Reported measurements

compound, source, unit cell
"CaAl12O19 (P63/mmc, magnetoplumbite type)", experimental, "a = 5.56 Å, c = 21.98 Å"
"Rb2NaTiF6 (Fm-3m, cubic elpasolite)", experimental, a = 8.53 Å
"H4(TiO)4(SiO4)3(H2O)8 (powder, cubic, pharmacosiderite type)", experimental, a = 7.821 Å
"HfAu2 (I4/mmm, MoSi2 type)", experimental, "a = 3.527 Å, c = 8.663 Å"